Experiment gives Fe3Al2(SiO4)3 (Ia-3d, almandine, for Fe) a quadrupole splitting of 3.7 mm/s.
Experiments find that NpFe2 (for Np, 4.2 K) has a quadrupole splitting of 2.8 mm/s.
Experiment gives Na2TeO3 (for Te, 80 K) a quadrupole splitting of 5.8 mm/s.
Experiments find that Fe1.05Te (Fe1 sites nearest to excess Fe2 (Fe1/1), four-doublet fit, for Fe, 298 K) has a quadrupole splitting of 0.49 mm/s.
Experiment gives Ce3Fe25.0Cr4.0 (Fe site group 2 of 5, for Fe, 4.2 K) a quadrupole splitting of 0.06 mm/s.
Experiment gives FeS2 (Pnnm, marcasite, natural sample, for Fe, 298 K) a quadrupole splitting of 0.5 mm/s.
Experiment gives EuCoO3 (given as eVzzQ, for Eu, 77.4 K) a quadrupole splitting of 6.1 mm/s.
Experiments find that SnO (crystalline, for Sn) has a quadrupole splitting of 1.4 mm/s.
Experiments find that SnO (red, for Sn, 77 K) has a quadrupole splitting of 2.2 mm/s.
Experiment gives SnO2 (for Sn) a quadrupole splitting of 0.53 mm/s.
Experiment gives NdIr2 (for Ir) a quadrupole splitting of 3.8 mm/s.
Experiments find that Fe3(PO4)2(H2O)8 (vivianite, Fe2+, Fe(1) site, for Fe, 298 K) has a quadrupole splitting of 2.5 mm/s.